Reported measurements

NaClO3 (cubic, 298 K) by measurement -> elastic constant C44 11.6 GPa
CaCO3 (aragonite, 298 K) by measurement -> elastic constant C44 41.32 GPa
NiO (read from graph) by measurement -> elastic constant C44 98 GPa
LaF3 (trigonal, 298 K) by measurement -> elastic constant C44 34 GPa